Laboratory data

compound, source, ferroelectric Curie temperature [K]
Bi4Ti3O12 (layered), experimental, 948
"PbTiO3 (transition or Curie-Weiss temperature, source does not distinguish)", experimental, 765
"CuO (C2/c, spin-spiral induced, upper limit of ferroelectric phase (212-230 K))", experimental, 230
"Pb(Zn0.3333Nb0.6667)O3 (rhombohedral perovskite, relaxor)", experimental, 413
"BaTiO3 (perovskite, cubic to first ferroelectric phase)", experimental, 403
NaNO2 (incommensurate to ferroelectric transition), experimental, 437
RbH2AsO4, experimental, 109.9
Ba2.14Li0.71Ta5O15 (tungsten bronze), experimental, 185